formula & method & Curie temperature [°C] \\
\hline
SmFe10V2 & experiment & 318 \\